Values from experiment

Q: What refractive index has been measured for Be2BO3(OH) (at 589 nm, hambergite, greatest principal value)?
A: 1.6.

Task: give the experimental result for B(OH)3 (at 589 nm, sassolite, triclinic, middle principal value).
Answer: refractive index 1.5

Q: What refractive index has been measured for CaFeSi2O6 (at 589 nm, hedenbergite, least principal value)?
A: 1.7.

Q: What refractive index has been measured for Ba(UO2)2(PO4)2(H2O)6 (at 589 nm, in the basal plane)?
A: 1.6.

Q: What refractive index has been measured for CrN (film, at 248 nm)?
A: 1.6.

Task: give the experimental result for SnO2 (at 589 nm, cassiterite, natural crystal, in the basal plane).
Answer: refractive index 2

Task: give the experimental result for TiO2 (P42/mnm, at 607 nm, rutile, along c, 298 K).
Answer: refractive index 2.9

Task: give the experimental result for AlSb (zincblende, 300 K).
Answer: refractive index 3.4